| compound | standard entropy [cal/(mol K)], experimental |
|---|---|
| Tl (298 K) | 15.45 |
| Se (black, 298 K) | 10.1 |
| EuCl3 (S(298.15 K) - S(0), 298.15 K) | 34.43 |
| NbI5 (298 K) | 82 |